Experimental results

Ni (Fm-3m, fcc, 298 K) was studied experimentally, and its bulk modulus equals 184 GPa.
CsBr (Pm-3m, cesium chloride, from stiffness constants) was studied experimentally, and its bulk modulus equals 16 GPa.
As measured, Hf3N4 (cubic (c-Hf3N4)) is found to have a bulk modulus of 227 GPa.
Al was studied experimentally, and its bulk modulus equals 76 GPa.
In (tetragonal, 298 K) was studied experimentally, and its bulk modulus equals 41 GPa.
As measured, KMgF3 (Pm-3m, cubic perovskite, adiabatic, from single-crystal elastic constants, 293 K) is found to have a bulk modulus of 75 GPa.
As measured, Ag0.9866Cd0.0134 (from (C11+2C12)/3) is found to have a bulk modulus of 103 GPa.
Cd was studied experimentally, and its bulk modulus equals 43 GPa.
CaF2 (Fm-3m, fluorite, adiabatic) was studied experimentally, and its bulk modulus equals 89 GPa.
As measured, BaSO4 is found to have a bulk modulus of 58 GPa.
As measured, WC (ceramic, hot-pressed, 2.8 wt% W2C, about 1% porosity) is found to have a bulk modulus of 383 GPa.
Nb (Im-3m, bcc, adiabatic, 293 K) was studied experimentally, and its bulk modulus equals 168 GPa.